[experimental] Ca4Al2O7(H2O)12 (at 589 nm, in the basal plane): refractive index = 1.549
[experimental] Ca4Pb6Si6O21Cl2 (at 589 nm, nasonite, along c): refractive index = 1.971
[experimental] AgBr (long-wavelength limit, n infinity): refractive index = 2.179
[experimental] NaI (Tl-doped): refractive index = 1.8
[experimental] Na2Sn(OH)6 (at 589 nm, in the basal plane): refractive index = 1.568
[experimental] CaAl3(PO4)(SO4)(OH)6 (R-3m, at 589 nm, woodhouseite, along c): refractive index = 1.647
[experimental] BaSnO3 (Pm-3m, at 1800 nm, cubic perovskite, melt-grown): refractive index = 1.92
[experimental] Gd2(MoO4)3 (at 457.9 nm, orthorhombic, greatest principal value): refractive index = 1.9342
[experimental] LiF (Fm-3m, n infinity, electronic limit, no wavelength): refractive index = 1.388
[experimental] CuGaSe2 (I-42d, at 10000 nm, chalcopyrite, along c): refractive index = 2.7014
[experimental] CsSO3F (at 589 nm, along c): refractive index = 1.4645
[experimental] SiC (α, n_infinity, electronic long-wavelength limit, in the basal plane): refractive index = 2.56
[experimental] InP (at 619.9 nm, 524 K): refractive index = 3.5677
[experimental] CaCO3 (at 589 nm, aragonite, pure aragonite, least principal value): refractive index = 1.53
[experimental] ZnS (at 589 nm, uniaxial polymorph, along c): refractive index = 2.378
[experimental] Al (film, at 200 nm, evaporated): refractive index = 0.11
[experimental] Hg2Cl2 (red light, in the basal plane): refractive index = 1.96
[experimental] LiAlSiO4(H2O)2 (at 589 nm, least principal value): refractive index = 1.525
[experimental] CsH2AsO4 (along c): refractive index = 1.5356
[experimental] (ZrO2)0.88(Y2O3)0.12 (at 405 nm, cubic, 12 mol% Y2O3 stabilised): refractive index = 2.22
[experimental] MgAlBO4 (at 589 nm, sinhalite, least principal value): refractive index = 1.67
[experimental] Ti (film, at 488 nm): refractive index = 2.3
[experimental] Nd2O3 (film, at 550 nm, wavelength approximate): refractive index = 2.15
[experimental] MnO(OH) (at 671 nm, manganite, greatest principal value): refractive index = 2.53
[experimental] AlN (at 500 nm, along c, 298 K): refractive index = 2.216
[experimental] SiO2 (amorphous, at 3370 nm, vitreous silica, type III silica, 299 K): refractive index = 1.41
[experimental] Ga2O3 (C2/m, β): refractive index = 1.89
[experimental] ZnO (typical value, along c): refractive index = 1.96
[experimental] K2SiF6 (at 589 nm, hieratite): refractive index = 1.347
[experimental] MnCO3 (at 589 nm, rhodochrosite, in the basal plane): refractive index = 1.818
[experimental] (CaSiO3)(CaCO3)(CaSO4)(H2O)15 (at 589 nm, thaumasite, relative to air, along c): refractive index = 1.476
[experimental] Na0.5Ca0.5Al1.5Si2.5O8 (P-1, at 589 nm, labradorite, greatest principal value): refractive index = 1.562